Ga0.51In0.49P (ordered GaInP, with GaAs, Ga0.51In0.49P's edge is higher, 298 K) | experimental | size of the conduction band offset 0.03 eV
Si3N4 (amorphous, film, dielectric given as SiN, with Al0.3Ga0.7N, Si3N4's edge is higher) | experimental | size of the conduction band offset 0.7 eV